- GaSb (3d, relative to valence-band maximum, for Ga): core-level binding energy (experimental) 18.96 eV
- Eu (5s1/2, for Eu): core-level binding energy (experimental) 37 eV
- Te2MoO7 (3d5/2, approximate, referenced to C 1s = 284.6 eV, for Te): core-level binding energy (experimental) 576.2 eV
- Tl (4s1/2, for Tl): core-level binding energy (experimental) 846 eV
- Fe (2p3/2, metallic iron, for Fe): core-level binding energy (experimental) 707 eV
- Si3N4 (powder, N 1s, NSi3 component, powder calcined in air at 200 C, for N): core-level binding energy (experimental) 397.02 eV
- Fe (2p3/2, for Fe): core-level binding energy (experimental) 706.5 eV
- Al2O3 (O 1s, for O): core-level binding energy (experimental) 531.5 eV
- Zn0.96Mn0.04O (P63mc, polycrystal, wurtzite, 2p3/2, Mn3+ component, for Mn): core-level binding energy (experimental) 642.6 eV
- SiC (film, 3C, Si 2p, SiC layer on Si(111) under graphitic carbon, for Si): core-level binding energy (experimental) 101 eV
- Co30Cr20Ni20Mo20Ti10 (film, 2p1/2, C 1s set to 284.6 eV, for Cr): core-level binding energy (experimental) 583.58 eV
- NaCl (2p1/2, for Cl): core-level binding energy (experimental) 200.7 eV
- Cu0.6Pd0.4 (3d5/2, for Pd): core-level binding energy (experimental) 335.1 eV
- Ho (4s1/2, for Ho): core-level binding energy (experimental) 431 eV
- Cu2ZnSnS1.2Se2.8 (2p3/2, for S): core-level binding energy (experimental) 161.6 eV
- TiO2 (film, 1s, surface carrying Pt deposit (Pt/Ti 0.04), reduced in Ar at 550 C, for O): core-level binding energy (experimental) 530 eV
- La0.9Sr0.1MnO3 (powder, rhombohedral perovskite, O 1s, lattice O2- peak, C 1s at 284.8 eV, for O): core-level binding energy (experimental) 529.23 eV
- FeOOH (2p, for Fe): core-level binding energy (experimental) 711.9 eV
- Ge (2s, from valence band top, for Ge): core-level binding energy (experimental) 1414.6 eV
- C (graphite, C 1s, sp2 component, surface-modified graphite flakes, for C): core-level binding energy (experimental) 284.6 eV
- Cr (2s, for Cr): core-level binding energy (experimental) 696.4 eV
- CrF3 (2p3/2, for Cr): core-level binding energy (experimental) 580.3 eV
- LiNi0.6Co0.1Mn0.3O2 (O 1s, metal-oxygen lattice peak, cathode after 100 cycles, for O): core-level binding energy (experimental) 529.7 eV
- Cu (3s, for Cu): core-level binding energy (experimental) 122.5 eV